Reported measurements

Experiment gives Al (film, at 300 nm) a refractive index of 0.25.
Experiment gives K2SO4 (at 589 nm, orthorhombic, middle principal value, 298 K) a refractive index of 1.4947.